Laboratory data

Q: What elastic constant C12 has been measured for InAs (cubic, 293 K)?
A: 45.26 GPa.

Task: give the experimental result for BaSO4 (baryte).
Answer: elastic constant C12 47.9 GPa

Task: give the experimental result for NaCl.
Answer: elastic constant C12 12 GPa

Task: give the experimental result for TiN (film, cubic, epitaxial single-crystal film on MgO(001), 1.2 um thick).
Answer: elastic constant C12 153 GPa